Reported measurements

Co by measurement -> heat of fusion 17.2 kJ/mol
TeO2 by measurement -> heat of fusion 29.5 kJ/mol
InSb (F-43m, zincblende) by measurement -> heat of fusion 52.2 kJ/mol
Er (hP) by measurement -> heat of fusion 19.9 kJ/mol
Re2O7 by measurement -> heat of fusion 66 kJ/mol
As (at triple point) by measurement -> heat of fusion 24.44 kJ/mol
AuCd by measurement -> heat of fusion 18 kJ/mol
BaCl2 (β) by measurement -> heat of fusion 15.991 kJ/mol